Experimental results

Eu | experimental | resistivity 83.3 μΩ cm
Bi (solid at melting point, 544 K) | experimental | resistivity 290.8 μΩ cm
Cu (conductivity, electrical-grade copper) | experimental | resistivity 1.79 μΩ cm
ThC2 (1.07% free carbon, 298 K) | experimental | resistivity 30 μΩ cm
Ag (average value) | experimental | resistivity 1.63 μΩ cm
Co83Ta11Hf6 (amorphous, film) | experimental | resistivity 170 μΩ cm
Cu (printed as conductivity, 273 K) | experimental | resistivity 1.55 μΩ cm
Be (commercially pure, 293 K) | experimental | resistivity 3.3 μΩ cm
Au0.265Pd0.735 (40 wt% Au, 350 K) | experimental | resistivity 26.74 μΩ cm
Zr (maximum, near allotropic transition, 1150 K) | experimental | resistivity 144 μΩ cm
Ag (printed as conductivity, 298 K) | experimental | resistivity 1.47 μΩ cm
Ta2N (hexagonal, thin-film material) | experimental | resistivity 220 μΩ cm
K3C60 (minimum versus K content) | experimental | resistivity 2500 μΩ cm
Th (fcc, unannealed, residual resistivity included, 273 K) | experimental | resistivity 14 μΩ cm
Ag0.297Pd0.703 (273 K) | experimental | resistivity 40.4 μΩ cm
Dy (along c, 298 K) | experimental | resistivity 76.6 μΩ cm
CoSi (film) | experimental | resistivity 80 μΩ cm
Sc (polycrystal, 973.2 K) | experimental | resistivity 167 μΩ cm
IrO2 (300 K) | experimental | resistivity 49 μΩ cm
Bi (rhombohedral, in the basal plane, 273 K) | experimental | resistivity 99 μΩ cm
Zn (273 K) | experimental | resistivity 5.5 μΩ cm
ThN (ceramic, hot pressed and sintered, corrected for 8-13% porosity, 300 K) | experimental | resistivity 19 μΩ cm
Ho (P63/mmc, hcp, 298 K) | experimental | resistivity 81.4 μΩ cm
Cu (polycrystal, annealed, 99.95% electrolytic tough pitch, 293 K) | experimental | resistivity 1.7 μΩ cm